- VAl6: Seebeck coefficient (experimental) 4.6 μV/K
- TlSr2.3Er0.7Cu2O7 (P4/mmm, 1212, 0.17 holes per Cu, 290 K): Seebeck coefficient (experimental) 75 μV/K
- Cd3(As0.3P0.7)2 (1.2e+18 carriers per cm³, n-type, zero magnetic field, 90 K): Seebeck coefficient (experimental) -27 μV/K
- Ni: Seebeck coefficient (experimental) -20 μV/K
- NaCo2O4 (p-type, 300 K): Seebeck coefficient (experimental) 100 μV/K
- Cu (300 K): Seebeck coefficient (experimental) 1.8 μV/K
- Fe (800 K): Seebeck coefficient (experimental) -5 μV/K
- Zn0.01Sn0.99Se (polycrystal, 4.5e+18 carriers per cm³, p-type, perpendicular to pressing direction, 873 K): Seebeck coefficient (experimental) 328 μV/K
- Be (100 K): Seebeck coefficient (experimental) -2.5 μV/K
- Ni0.752Al0.248 (polycrystal, nominal composition, 300 K): Seebeck coefficient (experimental) 7.8 μV/K
- W (473 K): Seebeck coefficient (experimental) 7.4 μV/K
- NdS: Seebeck coefficient (experimental) -22 μV/K
- Co (300 K): Seebeck coefficient (experimental) -31 μV/K
- Ni3Al (Pm-3m, L1_2, smoothed values, 500 K): Seebeck coefficient (experimental) 1.8 μV/K
- Pd (mean over range; scale has Pb near zero, 273 to 373 K): Seebeck coefficient (experimental) -8.9 μV/K
- Al (99.7% pure, 373 K): Seebeck coefficient (experimental) -1.5 μV/K
- GaN (film, 2e+18 carriers per cm³, n-type, Si-doped, in the basal plane, 300 K): Seebeck coefficient (experimental) -90 μV/K
- Os (orientation average, 200 K): Seebeck coefficient (experimental) -4 μV/K
- Rh (older Pb reference scale, 300 K): Seebeck coefficient (experimental) 1.3 μV/K
- Zr (older Pb reference scale, 273 K): Seebeck coefficient (experimental) 9.5 μV/K
- Mg2Si0.3Sn0.7 (2.3e+20 carriers per cm³, n-type, doped, as-sintered; carrier density derived from Seebeck via single parabolic band model, 298 K): Seebeck coefficient (experimental) -109 μV/K
- Pb (500 K): Seebeck coefficient (experimental) -1.5 μV/K
- Ag (273 K): Seebeck coefficient (experimental) 1.4 μV/K
- Tl2Ba2Ca0.95Y0.05Cu1.88Co0.12O8 (ceramic, Tl-2212, nominal cations, 300 K): Seebeck coefficient (experimental) 12 μV/K
- V5Al8: Seebeck coefficient (experimental) 0 μV/K
- Pb0.9995In0.0005Te (polycrystal, 4.8e+18 carriers per cm³, n-type, spark plasma sintered, 300 K): Seebeck coefficient (experimental) -200 μV/K
- TiC0.72 (298 K): Seebeck coefficient (experimental) -8.8 μV/K
- NbN (298 K): Seebeck coefficient (experimental) -1.6 μV/K
- PbS (4e+19 carriers per cm³, p-type, approximate carrier density, 298 K): Seebeck coefficient (experimental) 50 μV/K
- InGaZn2O5 (amorphous, film, 1.4e+20 carriers per cm³, n-type, nominal target composition, film Zn content differs, 298 K): Seebeck coefficient (experimental) -62 μV/K
- Ba8Ga16Ge30 (3.1e+20 carriers per cm³, clathrate, 500 K): Seebeck coefficient (experimental) -130 μV/K
- Mg2Si0.2Sn0.8 (1.8e+20 carriers per cm³, n-type, Sb-doped (y = 0.015), 298 K): Seebeck coefficient (experimental) -136 μV/K